Laboratory data

compound	superconducting temperature (experimental) [K]
BiPd (BiPd type, oC32)	3.7
Tl2Ba2CuO6 (zero-resistance temperature, oxygen content nominal)	80
Os	0.71
Hf (crystalline element)	0.13
YBa2Cu4O8 (film, onset, sol-gel film on MgO, heated at 800 C)	75
PtTh (orthorhombic)	0.44
YBa2Cu3O7 (film, electron-beam evaporated polycrystalline film, zero resistance lower)	94
Tl2Ba2CaCu2O8 (Tl-2212, nominal formula)	105
YB6	7
NdRh4B4	5.3
VN (Fm-3m, B1 (NaCl), maximum reported, may be off-stoichiometric)	7.9
HgMg (Pm-3m, CsCl type)	1.4
NaC3 (pressurized to about 3 GPa, quenched to ambient pressure at low temperature)	3.8
C (Fd-3m, diamond, heavily boron-doped, about 2.8% B, bulk, approximate value)	4
SnMo5S6 (Chevrel phase)	13
Os2Zr (C14)	3
HgBa2Ca2Cu3O8.30 (Hg1223, onset)	134
Tl2Ba2Ca2Cu3O10 (polycrystal, Tl-2223, sample about 90% Tl-2223)	120
HgBa2Ca2Cu3O8 (Hg-1223, maximum for class)	133
YBa2Cu3O6.54 (quenched, then annealed at 380 C)	56
Bi2Sr2CaCu2O8 (film, Bi-2212, zero resistance, approximate, laser-transferred film on MgO annealed in O2, composition close to 2212)	80
Tl2Ba2Ca2Cu3O10 (Tl-2223)	120
La0.6Y0.4 (La type, hexagonal)	1.7
Nb (film, maximum reported for thin films)	10
Nb (bcc)	9
Sn (white tin (beta))	3.7
Nb (film, sputtered film, 50% of transition)	9.2
Nb3Au (Im-3m, bcc, completely disordered)	1.2
Ti0.5Nb0.5 (bcc, quenched alloy, approximate value)	9.9
MoS2 (monolayer, 1T', at 90% of normal-state resistance)	3
Ga (β)	6
Nb3Sn0.1Al0.9 (Pm-3n, Cr3Si type)	16